formula & method & transverse speed of sound [km/s] \\
\hline
FeS2 (pyrite, isotropic polycrystalline average) & experiment & 5.18 \\
AlB12 & experiment & 8 \\
RbI (Fm-3m, polycrystal, NaCl structure, derived from elastic constants and density, VRH average) & experiment & 1.179 \\
Fe1.92Mg0.69Ca0.33Mn0.06Al2Si3O12 (Ia-3d, garnet, displacement [001], along [110]) & experiment & 4.87 \\
KCl0.402Br0.598 (Fm-3m, rock salt, Hill average from single-crystal constants, 298 K) & experiment & 1.838 \\
Tl3VS4 (I-43m, cubic, polarised along c, along [110]) & experiment & 0.96 \\
H2O (ice Ih, polarised parallel to c, in the basal plane, 257 K) & experiment & 1.81 \\
ZnS (hexagonal, along c, 293 K) & experiment & 2.647 \\